- YbPdSb (F-43m, MgAgAs type): unit cell (experimental) a = 6.46 Å
- UBe13 (single-phase sample): unit cell (experimental) a = 10.25 Å
- BaS (Fm-3m, rock salt): unit cell (experimental) a = 6.38 Å
- Ca0.04Mg5.83Fe1.14Mn0.05Si7.86Al0.02O21.62(OH)2.38 (powder, anthophyllite, natural fibrous sample with minor impurity phases): unit cell (experimental) a = 18.58 Å, b = 18.04 Å, c = 5.27 Å
- NiTe2 (P-3m1, CdI2 type): unit cell (experimental) a = 3.85 Å
- Ag7GeS5I (F-43m, 173 K): unit cell (experimental) a = 10.71 Å
- Cu5Si (beta-Mn type): unit cell (experimental) a = 6.22 Å
- Mn (β): unit cell (experimental) a = 6.3 Å
- Bi2Fe4O9 (ceramic, phase in multiphase sample milled 5 h and sintered at 850 °C): unit cell (experimental) a = 7.96 Å, b = 8.44 Å, c = 6 Å
- Al5C3N (hexagonal): unit cell (experimental) a = 3.28 Å
- Mn (γ, face-centred tetragonal cell, electrolytic, 298 K): unit cell (experimental) a = 3.78 Å
- BiIn (P4/nmm, powder, PbO type): unit cell (experimental) a = 5.01 Å, c = 4.78 Å
- Na2MgSiO4: unit cell (experimental) a = 7.01 Å, c = 5.26 Å
- TmNi2.7Ga2.3 (P6/mmm, HoNi2.6Ga2.4 type): unit cell (experimental) a = 8.74 Å, c = 4.11 Å
- SiO2 (keatite, 298 K): unit cell (experimental) a = 7.46 Å, c = 8.6 Å
- NiSi2 (cubic): unit cell (experimental) a = 5.39 Å
- CuFe2O4 (Fd-3m, cubic spinel, quenched): unit cell (experimental) a = 8.37 Å
- Ga2Se3 (α): unit cell (experimental) a = 5.43 Å
- TeI4 (orthorhombic): unit cell (experimental) a = 13.63 Å, b = 16.8 Å, c = 14.62 Å
- AgAlS2 (I-42d, chalcopyrite): unit cell (experimental) a = 5.72 Å, c = 10.13 Å
- KNO2 (monoclinic, 238 K): unit cell (experimental) a = 4.68 Å, b = 9.65 Å, c = 6.39 Å
- KBaCu3ZnS4 (tetragonal): unit cell (experimental) a = 3.9 Å, c = 12.96 Å
- Ir3Zr (Pm-3m, Cu3Au type): unit cell (experimental) a = 3.94 Å
- Pt2Te3 (rhombohedral, hexagonal axes): unit cell (experimental) a = 4 Å, c = 50.89 Å
- VOBr2 (powder): unit cell (experimental) a = 3.54 Å, b = 12.7 Å, c = 3.83 Å
- Na2Mn3O7 (triclinic): unit cell (experimental) a = 6.64 Å, b = 6.85 Å, c = 7.55 Å
- Mo3Pt2 (P63/mmc, ε', Mg3Cd type): unit cell (experimental) a = 5.62 Å, c = 4.49 Å
- AgAsS2 (trechmannite): unit cell (experimental) a = 13.98 Å, c = 9.12 Å
- Ca0.5YSiO4 (nepheline type): unit cell (experimental) a = 10.79 Å, c = 8.8 Å
- Sr3Ga2N4 (orthorhombic): unit cell (experimental) a = 5.96 Å, b = 10.28 Å, c = 9.56 Å
- KMn2Nb(PO4)2O2(H2O)2 (johnwalkite, Pb21m setting): unit cell (experimental) a = 7.52 Å, b = 10.02 Å, c = 6.5 Å
- CuCr2O4 (tetragonally distorted spinel): unit cell (experimental) a = 8.53 Å, c = 7.79 Å